| Compound | Eg (eV) |
|---|---|
| Zr5Si3 | 0 |
| ZrB12 | 0 |